Laboratory data

Researchers measured Fe0.9V0.1 (α, chemical diffusion, for V, 1223 to 1523 K) and found that its diffusion prefactor D0 is 1.1 cm²/s.
When Fe (Fm-3m, γ (fcc), for B) is measured, the diffusion prefactor D0 is 0.002 cm²/s.
Researchers measured Ta (polycrystal, for S, 2243 to 2383 K) and found that its diffusion prefactor D0 is 100 cm²/s.
When CePO4 (monazite, for Pb) is measured, the diffusion prefactor D0 is 9400 cm²/s.
Researchers measured Ni0.737Sb0.263 (polycrystal, for Ni, 873 to 1273 K) and found that its diffusion prefactor D0 is 0.00063 cm²/s.
Researchers measured Al0.9503Zn0.0211Mg0.0286 (polycrystal, for Zn, 688 to 848 K) and found that its diffusion prefactor D0 is 0.17 cm²/s.
When Tl (P63/mmc, hcp, for Tl, along c) is measured, the diffusion prefactor D0 is 0.4 cm²/s.
When Au (for Au) is measured, the diffusion prefactor D0 is 0.091 cm²/s.
Researchers measured GaP (for S, 1373 to 1573 K) and found that its diffusion prefactor D0 is 3200 cm²/s.
When Ni (dilute solution, for Cu, 1273 to 1373 K) is measured, the diffusion prefactor D0 is 0.67 cm²/s.
When Si (for As, 1300 to 1600 K) is measured, the diffusion prefactor D0 is 34 cm²/s.
When Be (chemical diffusion, 0-0.2 at% Fe, for Fe, 1073 to 1373 K) is measured, the diffusion prefactor D0 is 1 cm²/s.
Researchers measured Ti (alpha, for N, 723 to 973 K) and found that its diffusion prefactor D0 is 0.21 cm²/s.
When Ta (below 600 K, for D) is measured, the diffusion prefactor D0 is 0.00046 cm²/s.
Researchers measured Ti (chemical diffusion, for C, 1613 to 1873 K) and found that its diffusion prefactor D0 is 0.006 cm²/s.
Researchers measured Ti (β, interdiffusion, 2.0 at.% Al, for Al, 1256 to 1523 K) and found that its diffusion prefactor D0 is 1.4e-05 cm²/s.
When Fe (Fm-3m, γ (fcc), for S) is measured, the diffusion prefactor D0 is 1.35 cm²/s.
Researchers measured Ag (infinite dilution, for Au) and found that its diffusion prefactor D0 is 0.26 cm²/s.
Researchers measured CaAl2Si2O8 (anorthite, dry, 1 bar, for O, 1073 to 1573 K) and found that its diffusion prefactor D0 is 9e-06 cm²/s.
Researchers measured Si (dilute, below 1700 K, for Li) and found that its diffusion prefactor D0 is 0.0023 cm²/s.
When Ge (for Bi) is measured, the diffusion prefactor D0 is 4.7 cm²/s.
When Fe0.85S (P63/mmc, NiAs type, for Fe, in the basal plane, 623 to 970 K) is measured, the diffusion prefactor D0 is 0.0033 cm²/s.
When Fe (Im-3m, α, paramagnetic, for Sb, 1040 to 1173 K) is measured, the diffusion prefactor D0 is 440 cm²/s.
Researchers measured Ag (for Sb, 923 to 1223 K) and found that its diffusion prefactor D0 is 0.29 cm²/s.